Q: What unit cell has been measured for PrCuSn (P63/mmc, CaIn2 type)?
A: a = 4.583 Å, c = 7.759 Å.

Q: What unit cell has been measured for PrMnO3 (orthorhombic)?
A: b = 5.787 Å, c = 7.575 Å.

Q: What unit cell has been measured for PbFe6O10 (hexagonal)?
A: a = 11.8 Å, c = 23.15 Å.

Q: What unit cell has been measured for NbI4 (α)?
A: a = 7.67 Å, b = 13.23 Å, c = 13.93 Å.